By experiment, one obtains for Si (low dopant concentration, for Al, 1273 to 1623 K) an activation energy of diffusion of 3.4 eV.

By experiment, one obtains for LaF3 (for F, 273 to 503 K) an activation energy of diffusion of 0.5 eV.

Measurements on Pt (self-diffusion, for Pt) yield an activation energy of diffusion of 2.89 eV.

Measurements on SiO2 (amorphous, ion implant source, O2 ambient, for As) yield an activation energy of diffusion of 3.7 eV.

By experiment, one obtains for Si (for K, 1013 to 1073 K) an activation energy of diffusion of 0.76 eV.

Measurements on Mg (P63/mmc, film, hcp, implanted He before clustering, dissociation mechanism, for He) yield an activation energy of diffusion of 0.6 eV.

By experiment, one obtains for Ti (α, for H, 883 to 1173 K) an activation energy of diffusion of 0.63745 eV.

By experiment, one obtains for Cu (Fm-3m, fcc, for Cu) an activation energy of diffusion of 2.1 eV.

By experiment, one obtains for UN (high purity, volume self-diffusion, for U) an activation energy of diffusion of 5 eV.

By experiment, one obtains for Ta (for H) an activation energy of diffusion of 0.13952 eV.

Measurements on Fe (fcc, interstitial diffusion, for C) yield an activation energy of diffusion of 1.4287 eV.

Measurements on Ge (for Ni, 943 to 1173 K) yield an activation energy of diffusion of 0.9 eV.